Values from experiment

Researchers measured Ni5Si2P3 (orthorhombic) and found that its unit cell is a = 4.932 Å, b = 34.14 Å, c = 5.941 Å.

Researchers measured Hg0.9W0.1Ba2CuO4.2 (powder, 1201) and found that its unit cell is a = 3.875 Å, c = 9.45 Å.

When SrRuO3 (GdFeO3 type, orthorhombic, Pbnm setting) is measured, the unit cell is a = 5.53 Å, b = 5.57 Å, c = 7.85 Å.

Researchers measured MgS (Fm-3m, rock-salt (NaCl type)) and found that its unit cell is a = 5.22 Å.

When TiCu3 (β, DO_a, form below 600 C) is measured, the unit cell is a = 5.16 Å, b = 4.35 Å, c = 4.53 Å.

When CaMgB2O4Cl2(H2O)7 (chelkarite) is measured, the unit cell is a = 13.69 Å, b = 20.84 Å, c = 8.26 Å.

Researchers measured CaMn2(BeSiO4)3 (trimerite) and found that its unit cell is a = 8.098 Å, b = 7.613 Å, c = 14.065 Å.

When ZrS2 (P-3m1, CdI2 type (C6)) is measured, the unit cell is a = 3.69 Å, c = 5.86 Å.